As measured, Tl0.30MoO3 (blue bronze) is found to have a unit cell of a = 18.54 Å, b = 7.57 Å, c = 10.07 Å.
Mg (hcp) was studied experimentally, and its unit cell equals a = 3.22 Å.
As measured, Al15Fe6Si5 (τ5, cubic) is found to have a unit cell of a = 12.55 Å.
Rb2KPdF6 (Fm-3m, cubic, 493 K) was studied experimentally, and its unit cell equals a = 8.85 Å.
As measured, ThRu3B2 (P6/mmm, hexagonal CeCo3B2 type) is found to have a unit cell of a = 5.53 Å.
As measured, CsMoF7 (cubic) is found to have a unit cell of a = 5.36 Å.
As measured, K2Fe4O7 (P-3, idealized formula; refined composition K1.78H0.22Fe4O7) is found to have a unit cell of a = 5.19 Å, c = 6.92 Å.
CO (hexagonal) was studied experimentally, and its unit cell equals a = 4.11 Å, c = 6.79 Å.
As measured, Sm (α, rhombohedral, hexagonal cell, 297 K) is found to have a unit cell of a = 3.63 Å, c = 26.21 Å.
As measured, Cr(NH3)2(H2O)2(HP2O7)(H2O)2 is found to have a unit cell of a = 13.12 Å, b = 12.1 Å, c = 7.44 Å.
La2Pb(GeSe4)2 (trigonal) was studied experimentally, and its unit cell equals a = 9.4 Å, c = 28.27 Å.
As measured, CuFeSe2 (Pm-3m, eskebornite) is found to have a unit cell of a = 5.53 Å.
Th7Ni3 (P63mc, Th7Fe3 type) was studied experimentally, and its unit cell equals a = 9.86 Å, c = 6.23 Å.
As measured, GaLaTe3 (hexagonal) is found to have a unit cell of a = 10.56 Å, c = 6.48 Å.
Na (293 K) was studied experimentally, and its unit cell equals a = 4.28 Å.
Zn2(AsO4)(OH) (adamite) was studied experimentally, and its unit cell equals a = 8.31 Å, b = 8.52 Å, c = 6.04 Å.
Hg5In2Te8 (B3 with superlattice, 298 K) was studied experimentally, and its unit cell equals a = 6.33 Å.
GdC2 (I4/mmm, tetragonal, larger face-centred tetragonal cell) was studied experimentally, and its unit cell equals a = 5.25 Å, c = 6.27 Å.
As measured, PdMn3N (Pm-3m, cubic antiperovskite) is found to have a unit cell of a = 3.98 Å.
Zn2Sn0.5Ti0.5O4 (Fd-3m, spinel) was studied experimentally, and its unit cell equals a = 8.57 Å.
As measured, MnS (powder, γ, 4.2 K) is found to have a unit cell of c = 6.43 Å.
As measured, Al(H2O)6Cl3 (J2_2 type) is found to have a unit cell of a = 11.8 Å, c = 11.79 Å.
As measured, Ba2RhUO6 (P63/mmc, hexagonal BaTiO3 type) is found to have a unit cell of a = 5.84 Å, c = 14.9 Å.
As measured, ScO(OH) (γ, boehmite type) is found to have a unit cell of c = 4.01 Å.